composition, source, Vickers hardness [GPa]
"TiN (ceramic, 99% dense, grain size ~200 nm)", measured, 10
"SiC (ceramic, porosity below 2%)", measured, 25.5
"C (disordered, partially graphitized fullerene, hardest samples, from C60 heated under pressure, interplanar spacing 3.32 A)", measured, 38
"BN (F-43m, (111) face, cubic, indent orientation B, 1.96 N load, corrected for indenter elastic deformation)", measured, 48.2
Sm (trigonal), measured, 0.412
"HfN1.00 (Fm-3m, B1 (NaCl), 300 K)", measured, 15.9
B4C (load 0.05 kgf), measured, 37
MoN (298 K), measured, 13.7